Experimental results

MgPr (cubic) | measured | unit cell a = 3.883 Å
CaAl3(PO4)(SO4)(OH)6 (R-3m, woodhouseite) | measured | unit cell a = 6.979 Å, c = 16.214 Å
Cd2GeSe2I4 (triclinic) | measured | unit cell a = 7.507 Å, b = 7.021 Å, c = 6.628 Å
HoCr3S6 (orthorhombic) | measured | unit cell a = 12.76 Å
Ca2Al4Si12O32(H2O)10 (goosecreekite) | measured | unit cell a = 7.4 Å, b = 17.44 Å, c = 7.29 Å
UBe13 | measured | unit cell a = 10.254 Å
MgCr2O4 (Fd-3m, spinel) | measured | unit cell a = 8.335 Å
Co3N | measured | unit cell a = 2.66 Å, c = 4.35 Å
AuCu3 (Pm-3m, L1_2, 293 K) | measured | unit cell a = 3.743 Å
UGaFe (P-62m, Fe2P type) | measured | unit cell a = 6.731 Å
KH2PO4 (tetragonal, point group -42m) | measured | unit cell c = 6.959 Å
HfC | measured | unit cell a = 4.641 Å
B13C2 (R-3m, rhombohedral, 300 K) | measured | unit cell a = 5.633 Å, c = 12.164 Å
TbB6 (cubic) | measured | unit cell a = 4.105 Å
CrCl0.66Br2.34 (R-3, BiI3 type) | measured | unit cell a = 6.225 Å, c = 18.19 Å
NH4Cu4S3 (P4/mmm) | measured | unit cell a = 3.907 Å, c = 9.453 Å
Ag2In4Ca (Im-3, 1/1 approximant, Tsai-type) | measured | unit cell a = 15.454 Å
Pb2B2S5 (tetragonal) | measured | unit cell a = 9.615 Å
(NH4)2KAlF6 (Fm-3m, cubic elpasolite) | measured | unit cell a = 8.731 Å
Mg6Fe(OH)13(CO3)(H2O)4 (brugnatellite, hexagonal) | measured | unit cell a = 5.47 Å, c = 15.97 Å
LiAl(PO3)4 (orthorhombic) | measured | unit cell a = 12.445 Å, b = 8.234 Å, c = 8.925 Å
MgTiO3 (R-3, ilmenite) | measured | unit cell a = 5.055 Å, c = 13.899 Å
Ba(Nd0.5Pa0.5)O3 (Fm-3m, (NH4)3FeF6 type ordered perovskite) | measured | unit cell a = 8.84 Å
Nd (Im-3m, β, bcc, high-temperature phase, stable above 1135 K) | measured | unit cell a = 4.13 Å
ThGeO4 (I41/amd, zircon (β), thermally prepared) | measured | unit cell c = 6.548 Å
ErFe4B (P6/mmm, CeCo4B type, 298 K) | measured | unit cell c = 6.998 Å
Pb13As18S40 (rathite) | measured | unit cell a = 25 Å, b = 7.91 Å, c = 8.42 Å
BaRuO3 (film, 4H, 4600 A epitaxial film on (111) SrTiO3, 298 K) | measured | unit cell a = 5.728 Å, c = 9.5 Å
ZnCe (Pm-3m, CsCl type) | measured | unit cell a = 3.707 Å
HgIn2Te4 (structure assignment uncertain, 298 K) | measured | unit cell a = 6.186 Å, c = 12.37 Å
Na2TiGeO5 (P4/nmm) | measured | unit cell a = 6.67 Å, c = 5.16 Å
RbAl0.68Fe0.32BP2O8(OH) (monoclinic, 100 K) | measured | unit cell a = 9.381 Å, b = 8.398 Å, c = 9.579 Å